Experiments find that Co (standard enthalpy of atomization at 298 K, 298 K) has a cohesive energy of 427 kJ/mol.
Experiments find that Pt has a cohesive energy of 564.6 kJ/mol.
Experiments find that Mg (0 K) has a cohesive energy of 145 kJ/mol.
Experiment gives Ca (standard enthalpy of atomisation from the element's standard state, not 0 K energy) a cohesive energy of 177.8 kJ/mol.
Experiment gives S (standard enthalpy of atomization from standard state) a cohesive energy of 274.7 kJ/mol.
Experiments find that Fe(OH)3 (atomisation enthalpy at 298 K, 298.15 K) has a cohesive energy of 2639.8 kJ/mol.
Experiments find that Nb (standard enthalpy of atomisation) has a cohesive energy of 726 kJ/mol.
Experiments find that Gd (sublimation enthalpy at 25 C, 298 K) has a cohesive energy of 401.19 kJ/mol.
Experiment gives Li (Im-3m, bcc, enthalpy of formation of monatomic gas) a cohesive energy of 162 kJ/mol.
Experiments find that Au (heat of atomisation) has a cohesive energy of 366 kJ/mol.
Experiment gives W (enthalpy of vaporization to W gas at 0 K, 0 K) a cohesive energy of 851 kJ/mol.
Experiments find that Yb (enthalpy of atomization) has a cohesive energy of 152 kJ/mol.
Experiments find that C (enthalpy of atomization at 298 K, 298 K) has a cohesive energy of 715 kJ/mol.
Experiments find that Dy (hexagonal, heat of sublimation, 298 K) has a cohesive energy of 298.2 kJ/mol.
Experiment gives Tb (enthalpy of atomisation at 298 K, not 0 K, 298 K) a cohesive energy of 388.7 kJ/mol.
Experiment gives Gd (P63/mmc, A3) a cohesive energy of 400 kJ/mol.